Experimental results

formula & method & density [g/cm³] \\
\hline
Sb2Te3 (R-3m, tetradymite, solid at the melting point, 895 K) & experiment & 6.29 \\
AsSbS3 (P21/c, getchellite, from X-ray cell) & experiment & 4.02 \\
Bi2Te3 (R-3m, maximum-melting composition, slightly Bi-rich, 293 K) & experiment & 7.8587 \\
Na2Ca3(SO4)2B5O8Cl(OH)2 (heidornite) & experiment & 2.75 \\
MnCl2 (scacchite, specific gravity, 298 K) & experiment & 2.977 \\
Au (Fm-3m, fcc, 273 K) & experiment & 19.29 \\
NbC0.884 (Fm-3m, NaCl type) & experiment & 7.56 \\
RhSi (Pm-3m, B2) & experiment & 8.4 \\
Pb2P2S6 (P21/c, monoclinic) & experiment & 4.79 \\
Ir (given as specific gravity) & experiment & 22.65 \\
FeCl2 (CdCl2 type) & experiment & 3.16 \\
Si0.9H0.1 (amorphous, film, a-Si:H, 10% hydrogen content) & experiment & 2.2 \\
Si (whisker, given as specific gravity, 298 K) & experiment & 2.3 \\
AlTl(SO4)2(H2O)12 (293 K) & experiment & 2.325 \\
CuPbTlAs2S5 (wallisite) & experiment & 5.71 \\
Hg3O2SO4 (P3121) & experiment & 8.41 \\